Researchers measured Al (fcc, solid at melting point, 933 K) and found that its density is 2.5 g/cm³.
When Rb (293 K) is measured, the density is 1.5 g/cm³.
When Al2(SO4)3(H2O)18 (alunogen, artificial) is measured, the density is 1.8 g/cm³.
When DyAl3 is measured, the density is 5.3 g/cm³.
Researchers measured Mn3(B(OH)4)(PO4)(OH)2 (Pnma, seamanite, measured specific gravity) and found that its density is 3.1 g/cm³.
When NaF (Fm-3m, halite, from X-ray cell) is measured, the density is 2.8 g/cm³.
When Ag4P2O7 (280.7 K) is measured, the density is 5.3 g/cm³.
When AuF3 (293 K) is measured, the density is 6.8 g/cm³.
When Mn3Zn2O8 (ordered spinel) is measured, the density is 5.1 g/cm³.
Researchers measured AgCl (Fm-3m, halite type, X-ray density) and found that its density is 5.5 g/cm³.
When CaSO4(H2O)2 (C2/c, gypsum, relative density) is measured, the density is 2.3 g/cm³.
When Na2Cu(CO3)2(H2O)3 (P21/c, chalconatronite, measured specific gravity) is measured, the density is 2.3 g/cm³.
Researchers measured ZrBr4 (Pa-3, cubic) and found that its density is 4 g/cm³.
Researchers measured Al18B4O33 (orthorhombic, whisker) and found that its density is 2.9 g/cm³.
When HgTlTe2 (tetragonal, experimental density) is measured, the density is 8.3 g/cm³.
Researchers measured Bi(NO3)3(H2O)5 (triclinic) and found that its density is 2.8 g/cm³.
Researchers measured Mg3Al2Si3O12 (garnet) and found that its density is 3.6 g/cm³.
Researchers measured GeSe2 (amorphous) and found that its density is 4.2 g/cm³.
When Na2HPO4(H2O)7 (monoclinic) is measured, the density is 1.7 g/cm³.
Researchers measured Na4SnSe4 (tetragonal, calculated from X-ray cell) and found that its density is 3.6 g/cm³.
When U (uranium-238) is measured, the density is 19 g/cm³.
When NiO (Fm-3m, rocksalt) is measured, the density is 6.8 g/cm³.
Researchers measured Sn (I41/amd, white tin) and found that its density is 7.3 g/cm³.
When (NH4)2SO3(H2O) (298 K) is measured, the density is 1.4 g/cm³.